formula & method & bond length [Å] \\
\hline
Si (amorphous, for Si-Si) & experiment & 2.35 \\
Co (Fm-3m, beta, fcc, for Co-Co, 298 K) & experiment & 2.512 \\
Fe6Ge6Li (P6/mmm, hexagonal, for Fe-Fe) & experiment & 2.52 \\
PdPS (Pbcn, PdPS type, shorter of two Pd-S bonds, for Pd-S) & experiment & 2.356 \\